Experimental results

- Pa (A6): unit cell (experimental) a = 3.94 Å, c = 3.244 Å